According to lab measurements, CuInSe2 (I-42d, chalcopyrite, along c, 298 K) has a linear thermal expansion coefficient of 7.9 10⁻⁶/K. According to lab measurements, Te (273 to 373 K) has a linear thermal expansion coefficient of 17.2 10⁻⁶/K. In the laboratory, Al2O3 (ceramic, 99.5% alumina, 298 to 573 K) shows a linear thermal expansion coefficient of 6 10⁻⁶/K. According to lab measurements, FeAl2O4 (298 to 1273 K) has a linear thermal expansion coefficient of 8.62 10⁻⁶/K. According to lab measurements, Al2O3 (ceramic, 99.5% alumina, commercial grade, 298 to 1273 K) has a linear thermal expansion coefficient of 8.1 10⁻⁶/K. According to lab measurements, Er2W3O12 (orthorhombic, along a, 473 to 1073 K) has a linear thermal expansion coefficient of -10.14 10⁻⁶/K. According to lab measurements, Cu (fcc, 293 to 373 K) has a linear thermal expansion coefficient of 16.92 10⁻⁶/K. In the laboratory, BaTh(VO4)2 (monoclinic, along a, 573 K) shows a linear thermal expansion coefficient of 10.4 10⁻⁶/K. According to lab measurements, SmBaCo2O5 (orthorhombic layered double perovskite, oxygen content 5+delta, 373 to 1073 K) has a linear thermal expansion coefficient of 21.6 10⁻⁶/K. According to lab measurements, Ni (573 K) has a linear thermal expansion coefficient of 16.6 10⁻⁶/K. In the laboratory, SrLaAlO4 shows a linear thermal expansion coefficient of 10 10⁻⁶/K. In the laboratory, ThO2 (1473 K) shows a linear thermal expansion coefficient of 10.9 10⁻⁶/K. According to lab measurements, Lu (293 K) has a linear thermal expansion coefficient of 10 10⁻⁶/K. In the laboratory, Al (Fm-3m, fcc, 99.996% purity, 293 to 373 K) shows a linear thermal expansion coefficient of 24.58 10⁻⁶/K. In the laboratory, Mg0.75Fe1.10Mn0.15SiO4 (olivine, along a, 296 to 1173 K) shows a linear thermal expansion coefficient of 9.2 10⁻⁶/K. According to lab measurements, Cu6Sn5 (C2/c, η, monoclinic, 298 to 333 K) has a linear thermal expansion coefficient of 18.3 10⁻⁶/K.